Values from experiment

composition	unit cell (experimental)
Cr5Si3 (P63/mcm, Mn5Si3 type, Nowotny phase)	a = 6.98 Å, c = 4.725 Å
Pb14Sb30S54O5 (scainiite)	a = 52 Å, b = 8.15 Å, c = 24.31 Å
SiO2 (high-temperature quartz, hexagonal cell with doubled c axis)	a = 4.989 Å, c = 10.89 Å
Tl2Ba2Ca2Cu3O10 (I4/mmm, 2223, tetragonal I4/mmm)	a = 3.9 Å, c = 36 Å
InSn2Bi3Se8 (monoclinic)	a = 13.557 Å, b = 4.13 Å, c = 15.252 Å
Ag2Se (α, orthorhombic)	c = 7.764 Å
AgPbSb3S6 (andorite VI (senandorite), orthorhombic)	a = 13 Å
Li2MnO3 (powder, layered, described with a hexagonal lattice, quenched sample)	a = 2.845 Å, c = 14.23 Å
NaPrF4 (Fm-3m, fluorite, high-temperature form)	a = 5.695 Å
SrTiO3 (I4/mcm, tetragonal, below 105 K)	a = 5.51 Å, c = 7.798 Å
AmNbO4 (β, tetragonal, 660 C listed as condition for this form)	a = 5.3 Å, c = 11.34 Å
KYS2 (R-3m, NaFeO2 type)	a = 4.022 Å, c = 21.856 Å